| compound | quadrupole splitting [mm/s], measured |
|---|---|
| FeNb0.6W0.4O4 (Fe2+ doublet, for Fe, 180 K) | 2.19 |
| Sr(Sn(OH)3)2(H2O)2 (for Sn) | 2 |
| FeSi2 (β, site b; milled and annealed, for Fe, 300 K) | 0.32 |
| FeS2 (Pa-3, pyrite, natural ore sample, second of two pyrite doublets, for Fe) | 0.613 |